Reported measurements

Ti1.2Mn1.8H2.9 (P63/mmc, C14, for H, 257 to 376 K) | lab-measured | activation energy of diffusion 225 meV
Pd (dilute hydrogen limit, for H) | lab-measured | activation energy of diffusion 236 meV
Ti2NiH3.1 (Fd-3m, E93, for H) | lab-measured | activation energy of diffusion 380 meV
LaNi5H6 (for H) | lab-measured | activation energy of diffusion 275 meV
TiFeH1.03 (β, for H, 633 to 759 K) | lab-measured | activation energy of diffusion 500 meV
LaNi4.5Al0.5H5.32 (from proton NMR jump rates, T1rho above minimum, for H) | lab-measured | activation energy of diffusion 360 meV
LaNi5H6 (for H) | lab-measured | activation energy of diffusion 370 meV
Pd (Fm-3m, fcc, dilute concentration, for H) | lab-measured | activation energy of diffusion 230 meV
KC24 (stage-2 graphite intercalation compound, in-plane diffusion in molten alkali layer, for K, in the basal plane) | lab-measured | activation energy of diffusion 126 meV
Nb (Im-3m, bcc, for T) | lab-measured | activation energy of diffusion 135 meV